Researchers measured SiC (3C) and found that its breakdown field is 1.3 MV/cm.
Researchers measured GaN (300 K) and found that its breakdown field is 3.3 MV/cm.
Researchers measured (Pb0.97La0.02)(Zr0.98Ti0.02)O3 (film, 3.3 um thick, sol-gel on LNO/Si) and found that its breakdown field is 2.8 MV/cm.
Researchers measured Ta2O5 (film, film with permittivity 23.4) and found that its breakdown field is 3.5 MV/cm.
Researchers measured Si (Fd-3m, diamond, approximate typical value, depends on doping) and found that its breakdown field is 0.3 MV/cm.
When RbBr (static (DC) field) is measured, the breakdown field is 0.58 MV/cm.
Researchers measured AlN (P63mc, film, wurtzite, epitaxial, pulsed laser deposited) and found that its breakdown field is 5 MV/cm.
When Bi3.25La0.75Ti3O12 (film, 455 nm film on Pt/Si) is measured, the breakdown field is 2.04 MV/cm.
Researchers measured KI (average of several sources, depends on thickness and test geometry, 298 K) and found that its breakdown field is 0.5 MV/cm.
When BN (ceramic, hot-pressed) is measured, the breakdown field is 0.45 MV/cm.
When Si (cubic, 298 K) is measured, the breakdown field is 0.4 MV/cm.
When SiO2 (amorphous, film, rapid thermal oxide, 100 Å thick, Al gate) is measured, the breakdown field is 8 MV/cm.
When BeO (ceramic, 99% pure beryllia ceramic) is measured, the breakdown field is 0.138 MV/cm.
Researchers measured Ta2O5 and found that its breakdown field is 2 MV/cm.
Researchers measured SiC (6H) and found that its breakdown field is 3.8 MV/cm.
When Al2O3 (ceramic, 99% grade alumina, typical value) is measured, the breakdown field is 0.15 MV/cm.
When SiO2 (film, TEOS deposited at 700 C) is measured, the breakdown field is 10 MV/cm.
Researchers measured SiO2 (amorphous, fused silica, optical-frequency field, bulk, uncertain up to 50%) and found that its breakdown field is 11.7 MV/cm.
When ThO2 (ceramic) is measured, the breakdown field is 0.053 MV/cm.
When Al6Si2O13 (ceramic, mullite) is measured, the breakdown field is 0.078 MV/cm.
Researchers measured Bi0.5Pb0.5Ni0.25Ti0.75O3 (film, 400 nm film on Pt/Si) and found that its breakdown field is 2.25 MV/cm.
Researchers measured SiO2 (amorphous, film, LPCVD from SiCl2H2+N2O at 900 C, contains Cl) and found that its breakdown field is 10 MV/cm.
When Si (Fd-3m, diamond, approximate, undoped or low doped) is measured, the breakdown field is 0.3 MV/cm.
When SiO2 (amorphous, film, dc, very thin defect-free oxide, intrinsic limit, 298 K) is measured, the breakdown field is 10 MV/cm.